Laboratory data

By experiment, one obtains for CsI a zone-centre TO phonon of 61.5 cm⁻¹.
Measurements on AgI (P63mc, β, wurtzite, A1) yield a zone-centre TO phonon of 106 cm⁻¹.
Measurements on Si (Fd-3m, diamond, Raman phonon energy, 300 K) yield a zone-centre TO phonon of 508 cm⁻¹.
By experiment, one obtains for AlAs (F-43m, zincblende, 300 K) a zone-centre TO phonon of 361.7 cm⁻¹.
By experiment, one obtains for InSb (F-43m, zincblende, 4 K) a zone-centre TO phonon of 185 cm⁻¹.
By experiment, one obtains for KCl (Fm-3m, NaCl type) a zone-centre TO phonon of 145 cm⁻¹.
Measurements on GaN yield a zone-centre TO phonon of 533 cm⁻¹.
By experiment, one obtains for Si (Fd-3m, diamond, 298 K) a zone-centre TO phonon of 520.2 cm⁻¹.